Laboratory data

| compound | bond length [Å], lab-measured |
|---|---|
| Ru (P63/mmc, hcp, mean over the twelve nearest neighbours, for Ru-Ru) | 2.67 |
| KBaFe2(PO4)3 (P213, powder, langbeinite type, Fe(2)-O(3), for Fe-O, 4.2 K) | 2.016 |
| CdSb (approximate, distorted diamond-like arrangement, for Sb-Sb) | 2.8 |
| NbC (Fm-3m, NaCl type, for Nb-C) | 2.22 |